Values from experiment

When AlAs (F-43m, film, zinc blende, 0.5 um layer on GaAs, 37 K) is measured, the zone-centre TO phonon is 361 cm⁻¹.
Researchers measured InN (P63mc, wurtzite, A1) and found that its zone-centre TO phonon is 451 cm⁻¹.
When PbSe is measured, the zone-centre TO phonon is 48 cm⁻¹.
Researchers measured Cd0.8Mn0.2Te (CdTe-like mode, 298 K) and found that its zone-centre TO phonon is 140 cm⁻¹.
When RbF (Fm-3m, film, NaCl structure, 90 K) is measured, the zone-centre TO phonon is 162 cm⁻¹.
Researchers measured HgTe (F-43m, zincblende, 300 K) and found that its zone-centre TO phonon is 116 cm⁻¹.
Researchers measured BeO (A1) and found that its zone-centre TO phonon is 678 cm⁻¹.
Researchers measured TlBr and found that its zone-centre TO phonon is 48 cm⁻¹.
When Si (polycrystal, laser-crystallized silicon, main Raman peak) is measured, the zone-centre TO phonon is 520 cm⁻¹.
When LiH (table mostly at 300 K) is measured, the zone-centre TO phonon is 584 cm⁻¹.
When SiC (F-43m, 3C, 3C inclusion in N-B co-doped 6H-SiC epilayer, 298 K) is measured, the zone-centre TO phonon is 796 cm⁻¹.
When InSb (cubic, 298 K) is measured, the zone-centre TO phonon is 179 cm⁻¹.
Researchers measured CdTe and found that its zone-centre TO phonon is 138 cm⁻¹.
Researchers measured SrS and found that its zone-centre TO phonon is 185 cm⁻¹.
When KBr (Fm-3m, film, NaCl structure, 298 K) is measured, the zone-centre TO phonon is 114 cm⁻¹.
When C (Fd-3m, film, diamond, phosphorus-doped CVD films) is measured, the zone-centre TO phonon is 1330 cm⁻¹.
Researchers measured CdF2 (Fm-3m, fluorite, infrared-active F1u mode) and found that its zone-centre TO phonon is 202 cm⁻¹.
When NiO (298 K) is measured, the zone-centre TO phonon is 401 cm⁻¹.
When CdS0.27Se0.73 (E1, upper of two modes, in the basal plane) is measured, the zone-centre TO phonon is 270 cm⁻¹.
When InSb is measured, the zone-centre TO phonon is 179 cm⁻¹.
When C (Fd-3m, diamond, degenerate with LO, 298 K) is measured, the zone-centre TO phonon is 1330 cm⁻¹.
When Al0.14Ga0.86As (GaAs-like mode) is measured, the zone-centre TO phonon is 267 cm⁻¹.
Researchers measured LiH (7Li isotope) and found that its zone-centre TO phonon is 587 cm⁻¹.
Researchers measured AlSb (zincblende) and found that its zone-centre TO phonon is 319 cm⁻¹.